Values from experiment

Zr (P63/mmc, α) by measurement -> elastic constant C11 143.5 GPa
PbTe (altaite, 298 K) by measurement -> elastic constant C11 107.95 GPa
Zr (P63/mmc, hcp, 298 K) by measurement -> elastic constant C11 143.4 GPa
Pd (cubic) by measurement -> elastic constant C11 227.1 GPa
CoSi2 (film, 660 Å film on Si(100), fitted, 298 K) by measurement -> elastic constant C11 200 GPa
Be2SiO4 (R-3, phenacite, 298 K) by measurement -> elastic constant C11 341.9 GPa
Fe (bcc) by measurement -> elastic constant C11 232 GPa
Al (isothermal, 293 K) by measurement -> elastic constant C11 108.2 GPa
Be (P63/mmc, hcp α, 99.1% pure, 473 K) by measurement -> elastic constant C11 268.9 GPa
MgSiO3 (enstatite (orthorhombic pyroxene), 298 K) by measurement -> elastic constant C11 224.7 GPa
AlSb (adiabatic, 298 K) by measurement -> elastic constant C11 89.4 GPa
LiF (Fm-3m, NaCl type, 298 K) by measurement -> elastic constant C11 113.97 GPa